{"formula": "Lu", "source": "lab-measured", "melting point [K]": 1934}
{"formula": "KNiCl3 (incongruent (peritectic), approximate)", "source": "lab-measured", "melting point [K]": 931}